compound	unit cell (experimental)
Er2O2SO4 (powder, orthorhombic)	c = 12.64 Å
Mn (cubic, lowest-temperature allotrope)	a = 8.92 Å
K3ScCl6 (powder, K3MoCl6 type)	a = 12.27 Å, b = 7.58 Å, c = 12.82 Å
CdCl2 (R-3m, CdCl2 type)	a = 3.85 Å